Values from experiment

As measured, Se (amorphous, at about the glass transition, 304 K) is found to have a thermal conductivity of 0.72 W/(m K).

As measured, Al6Si2O13 (ceramic, mullite, ceramic of density 2.80 g/cm3, 298 K) is found to have a thermal conductivity of 3.5 W/(m K).

As measured, TiO2 (approximate value, 1473 K) is found to have a thermal conductivity of 3.3 W/(m K).

As measured, Ti (293 K) is found to have a thermal conductivity of 23 W/(m K).

As measured, Ge0.3Si0.7 (1.8e+20 carriers per cm³, p-type, B-doped, 973 K) is found to have a thermal conductivity of 4.2 W/(m K).

As measured, Pt (polycrystal, 200 K) is found to have a thermal conductivity of 72 W/(m K).

CeO2 (Fm-3m, fluorite) was studied experimentally, and its thermal conductivity equals 12 W/(m K).

Ta (Im-3m, bcc, 293 K) was studied experimentally, and its thermal conductivity equals 54 W/(m K).

Si3N4 (ceramic, commercial substrate, likely contains sintering aids, 298 K) was studied experimentally, and its thermal conductivity equals 90 W/(m K).

As measured, KH2PO4 (tetragonal, along c, 298 K) is found to have a thermal conductivity of 1.3 W/(m K).

Pt (Fm-3m, fcc, 273 to 373 K) was studied experimentally, and its thermal conductivity equals 71 W/(m K).

NiO (ceramic, corrected to zero porosity, 373 K) was studied experimentally, and its thermal conductivity equals 12 W/(m K).

As measured, Na24Si136 (type II clathrate, total, metallic, 300 K) is found to have a thermal conductivity of 24 W/(m K).

As measured, Al2SiO5 (kyanite, along b, 311 K) is found to have a thermal conductivity of 17 W/(m K).

As measured, C (Fd-3m, diamond, type IIa, about 1 ppm N) is found to have a thermal conductivity of 2000 W/(m K).

As measured, SiC (ceramic, sintered with BeO additive, 298 K) is found to have a thermal conductivity of 270 W/(m K).

As measured, W (99.9% pure) is found to have a thermal conductivity of 159 W/(m K).

CoSb3 (Im-3, skutterudite, 298 K) was studied experimentally, and its thermal conductivity equals 8.7 W/(m K).

As measured, ThB4 (approximate value, 293 K) is found to have a thermal conductivity of 25 W/(m K).

C (graphite, pyrolytic, along c, 100 K) was studied experimentally, and its thermal conductivity equals 17 W/(m K).

As measured, W (298 K) is found to have a thermal conductivity of 165 W/(m K).

As measured, Np (α, 298 K) is found to have a thermal conductivity of 6.3 W/(m K).

As measured, SiC (ceramic, dense, fine-grained, typical value, 1773 K) is found to have a thermal conductivity of 40 W/(m K).

SiO2 (amorphous, quartz glass, 500 K) was studied experimentally, and its thermal conductivity equals 1.6 W/(m K).

AlSb (p-type, 150 K) was studied experimentally, and its thermal conductivity equals 115 W/(m K).

Nb0.44V0.44Ta0.12CoSb (polycrystal, half-Heusler, total, hot pressed at 1000 C, 298 K) was studied experimentally, and its thermal conductivity equals 3.3 W/(m K).

P (amorphous, white, 300 K) was studied experimentally, and its thermal conductivity equals 0.24 W/(m K).

Sb2Te3 (298 K) was studied experimentally, and its thermal conductivity equals 2.4 W/(m K).

TaC (cubic, 293 K) was studied experimentally, and its thermal conductivity equals 21 W/(m K).

As measured, Ni (mean over 0-100 C, 273 to 373 K) is found to have a thermal conductivity of 88 W/(m K).

S (293 K) was studied experimentally, and its thermal conductivity equals 0.25 W/(m K).

As measured, Al (573 K) is found to have a thermal conductivity of 235 W/(m K).